formula, source, unit cell
"MnCrF5 (monoclinic, 298 K)", experimental, "a = 8.586 Å, b = 6.291 Å, c = 7.381 Å"
LiB3O5, experimental, c = 5.17 Å
"NiTi (R phase, hexagonal cell)", experimental, a = 7.38 Å
Pr6Al3.33S14 (Ce6Al3.33S14 type), experimental, "a = 9.94 Å, c = 6.07 Å"
"AgTlPbAs2S5 (hatchite, triclinic)", experimental, c = 8.06 Å
SmBa2Cu3O7.01 (orthorhombic 1-2-3), experimental, "a = 3.858 Å, b = 3.91 Å, c = 11.741 Å"
Ca4Na2Al4(PO4)4O2F6(H2O)5 (morinite), experimental, "a = 9.456 Å, b = 10.69 Å, c = 5.445 Å"
"CuNi2Sn (Fm-3m, D0_3)", experimental, a = 5.934 Å
"(Sn0.43Bi0.57Se)1.164VSe2 (film, misfit layer)", experimental, c = 11.856 Å
PbNb3S6 (hexagonal Pb1/3NbS2 intercalate), experimental, a = 5.792 Å
Nb2O5 (β), experimental, "a = 20.28 Å, b = 3.83 Å"
Ni3C (hexagonal), experimental, "a = 2.631 Å, c = 4.314 Å"
"Ba(Co0.5Nb0.5)O3 (perovskite, simple perovskite subcell of ordered structure)", experimental, a = 4.06 Å
"LaFeO3 (perovskite, cubic or pseudocubic cell)", experimental, a = 3.92 Å
HgNH2Br (orthorhombic), experimental, "a = 5.439 Å, b = 4.487 Å, c = 6.761 Å"
"CaZn5 (P6/mmm, D2d)", experimental, "a = 5.39 Å, c = 4.22 Å"
"Ta2N (P63mc, γ, hexagonal)", experimental, "a = 3.042 Å, c = 4.909 Å"
"Sc2O3 (Ia-3, bixbyite)", experimental, a = 9.85 Å
"YPd3S4 (Pm-3n, powder, NaPt3O4 type)", experimental, a = 6.635 Å
"N2 (Pa-3, α-N)", experimental, a = 5.661 Å
"NdAu2Si2 (I4/mmm, powder, ThCr2Si2 type)", experimental, c = 10.19 Å
"GaAs (rounded to two digits, 298 K)", experimental, a = 5.6 Å
"FeSi2 (film, γ)", experimental, a = 5.389 Å
K3MoF8 (cubic), experimental, a = 14.1 Å